Consider cadmium orthogermanate, which has a band gap of 3.15 eV.

The conduction band of silver(I) sulfite lies 3.31 eV above its valence band.

Lead bismuth niobate (E_g = 2.88 eV) is a semiconductor.

Cobalt(III) oxide (Co2O3) is a semiconductor with a band gap of 1.8 eV.